Experimental results

By experiment, one obtains for Pd (Fm-3m, fcc, 298 K) a thermal conductivity of 0.728 W/(cm K).
Measurements on Cu (99.99% pure, annealed, 4.2 K) yield a thermal conductivity of 2.5 W/(cm K).
By experiment, one obtains for Sn (purity at least 99.9%, 4 K) a thermal conductivity of 181 W/(cm K).
By experiment, one obtains for GaAs (lattice part, 300 K) a thermal conductivity of 0.455 W/(cm K).
Measurements on Zr (at least 99.9% pure, 10 K) yield a thermal conductivity of 0.984 W/(cm K).
Measurements on SiC (pure material, highest achieved, in the basal plane, 298 K) yield a thermal conductivity of 4.8 W/(cm K).
By experiment, one obtains for CeO2 (ceramic, sintered, density 6.20 g/cm3, 397.4 K) a thermal conductivity of 0.096 W/(cm K).
By experiment, one obtains for Hg (solid, along c, 85 K) a thermal conductivity of 0.399 W/(cm K).
By experiment, one obtains for Si (300 K) a thermal conductivity of 1.55 W/(cm K).
Measurements on C (diamond, 500 K) yield a thermal conductivity of 11.2 W/(cm K).
Measurements on Y2O3 (ceramic, corrected to zero porosity, 699.8 K) yield a thermal conductivity of 0.0561 W/(cm K).
By experiment, one obtains for Ca0.099Ba0.901TiO3 (specimen density 5.6 g/cm3, 328.2 K) a thermal conductivity of 0.0345 W/(cm K).
Measurements on Ag (highly purified specimen, 1000 K) yield a thermal conductivity of 3.79 W/(cm K).
Measurements on Nb (bcc, 273 K) yield a thermal conductivity of 0.533 W/(cm K).
Measurements on Ag (high-purity, 1000 K) yield a thermal conductivity of 3.79 W/(cm K).
Measurements on LiF (83 K) yield a thermal conductivity of 0.93 W/(cm K).